Measured properties

## LiF (from polynomial fit to data, 298.15 K)
Experimental results
heat capacity: 41.686 J/(mol K)

## Sb (R-3m, A7)
Experimental results
heat capacity: 25.2 J/(mol K)

## BaSO4 (barite, 291 K)
Experimental results
heat capacity: 107 J/(mol K)

## ZnSe (300 K)
Experimental results
heat capacity: 50.6 J/(mol K)

## B4C (corrected for graphite impurity, 294.3 K)
Experimental results
heat capacity: 51.65 J/(mol K)

## V2O3 (R-3c, karelianite, 298 K)
Experimental results
heat capacity: 103.29 J/(mol K)

## Pb (293 K)
Experimental results
heat capacity: 26.05 J/(mol K)

## AgCl (273 K)
Experimental results
heat capacity: 51 J/(mol K)

## Te (trigonal, 298 K)
Experimental results
heat capacity: 25.8 J/(mol K)

## NH4CN (298 K)
Experimental results
heat capacity: 133.9 J/(mol K)

## Ca (Fm-3m, α, fcc)
Experimental results
heat capacity: 25.9 J/(mol K)

## Al2O3 (ceramic, ceramic of density 3800 kg/m3)
Experimental results
heat capacity: 81.5 J/(mol K)

## Ti (commercially pure, 293 K)
Experimental results
heat capacity: 25 J/(mol K)

## InAs (F-43m, sphalerite, 300 K)
Experimental results
heat capacity: 50.8 J/(mol K)

## KTa0.63Nb0.37O3 (cubic, average over the cubic phase, above 282 K)
Experimental results
heat capacity: 106.1 J/(mol K)

## Al (average specific heat)
Experimental results
heat capacity: 24.3 J/(mol K)

## Be (hexagonal, 298 K)
Experimental results
heat capacity: 16.443 J/(mol K)

## Y (298 K)
Experimental results
heat capacity: 26.52 J/(mol K)

## Li (Im-3m, bcc (A2), 298 K)
Experimental results
heat capacity: 23.64 J/(mol K)

## Si (Fd-3m, diamond, mean over 0-100 C, 273 to 373 K)
Experimental results
heat capacity: 21.2 J/(mol K)

## Zn3P2 (298 K)
Experimental results
heat capacity: 116.9 J/(mol K)

## Ge38Sb8I8 (clathrate, 300 K)
Experimental results
heat capacity: 1330 J/(mol K)

## SiC (high purity, 293 K)
Experimental results
heat capacity: 27 J/(mol K)

## Au
Experimental results
heat capacity: 25.65 J/(mol K)